{"formula": "AuSn (298 K)", "source": "lab-measured", "heat capacity [J/(mol K)]": 50}